Experimental results

[lab-measured] Y (298.15 K): standard entropy = 11 cal/(mol K)
[lab-measured] VCl3 (AsI3 type, 298 K): standard entropy = 31 cal/(mol K)
[lab-measured] AgP2 (298 K): standard entropy = 21 cal/(mol K)
[lab-measured] SiO2 (C2/c, coesite, 298.15 K): standard entropy = 9.3 cal/(mol K)
[lab-measured] Zn (third-law, heat capacities fitted to a universal curve, 298 K): standard entropy = 9.8 cal/(mol K)
[lab-measured] HgBr2 (298 K): standard entropy = 41 cal/(mol K)
[lab-measured] CdSe (298 K): standard entropy = 20 cal/(mol K)
[lab-measured] SrSO4 (298 K): standard entropy = 28 cal/(mol K)
[lab-measured] SiO2 (α-tridymite, 298 K): standard entropy = 10 cal/(mol K)
[lab-measured] AuSn2 (298.15 K): standard entropy = 32 cal/(mol K)
[lab-measured] K4Fe(CN)6(H2O)3 (298 K): standard entropy = 143 cal/(mol K)
[lab-measured] Fe4N (298.1 K): standard entropy = 37 cal/(mol K)